Q: What Knoop hardness has been measured for InP (cubic)?
A: 430 kgf/mm².

Task: give the experimental result for MgO (Fm-3m, rock salt, 293 K).
Answer: Knoop hardness 450 kgf/mm²